Measured properties

When SrF2 (cF12) is measured, the unit cell is a = 5.8 Å.